Measured properties

Researchers measured Fe2VO4 (spinel) and found that its saturation moment per atom is 0.1 μB.
When Ho (low-temperature saturation in applied field, 0 K) is measured, the saturation moment per atom is 10 μB.
When Ho (ferromagnetic moment near 0 K, along b) is measured, the saturation moment per atom is 10 μB.
When Y6Fe23 is measured, the saturation moment per atom is 1.3 μB.
When Y3Fe5O12 (Ia-3d, garnet) is measured, the saturation moment per atom is 0.24 μB.
Researchers measured MnFe2O4 (Fd-3m, polycrystal, spinel, in 70 kOe field, 300 K) and found that its saturation moment per atom is 0.47 μB.
When Ti0.95V0.05O2 (film, laser-ablated oxygen-deficient film, abnormally high, impurities possible) is measured, the saturation moment per atom is 0.07 μB.
When Fe4N (γ') is measured, the saturation moment per atom is 1.8 μB.
Researchers measured Na2CoFeF7 (weberite type) and found that its saturation moment per atom is 0.11 μB.
When Co0.1Ni0.9 (fcc, 298 K) is measured, the saturation moment per atom is 0.71 μB.
When Ni0.6Zn0.4Fe2O4 (Fd-3m, spinel, inversion parameter 0.3) is measured, the saturation moment per atom is 0.73 μB.
Researchers measured GdAl2 (Fd-3m, C15) and found that its saturation moment per atom is 2.3 μB.
When Fe0.48Co0.52Si is measured, the saturation moment per atom is 0.095 μB.
When NiFe1.75Al0.25O4 (Fd-3m, spinel, quenched from 1623 K, 0 K) is measured, the saturation moment per atom is 0.23 μB.
When Mg1.65Fe0.7Ti0.65O4 (spinel, quenched from 1200 °C) is measured, the saturation moment per atom is 0.043 μB.
When Tb0.4Gd0.6Al2 (4.2 K) is measured, the saturation moment per atom is 2.5 μB.